Values from experiment

When Ru (from tabulated Cp(T) polynomial fit, 298 K) is measured, the heat capacity is 23 J/(mol K). Researchers measured Ce (293 K) and found that its heat capacity is 25 J/(mol K). When MnO (Fm-3m, rock-salt, 298 K) is measured, the heat capacity is 44 J/(mol K). Researchers measured NaI (289 to 372 K) and found that its heat capacity is 54 J/(mol K). When Si3N4 (300 K) is measured, the heat capacity is 111 J/(mol K). Researchers measured Pt (at STP) and found that its heat capacity is 26 J/(mol K). When Ce2O3 (P-3m1, D5_2 type, trigonal, 298 K) is measured, the heat capacity is 118 J/(mol K). When FeSi (P213, 298.15 K) is measured, the heat capacity is 45 J/(mol K). When Ho (mean over 0-100 C, 273 to 373 K) is measured, the heat capacity is 26 J/(mol K). Researchers measured Zn (293 K) and found that its heat capacity is 25 J/(mol K). Researchers measured S (α, rhombic) and found that its heat capacity is 24 J/(mol K). Researchers measured V2O5 (298.15 K) and found that its heat capacity is 133 J/(mol K).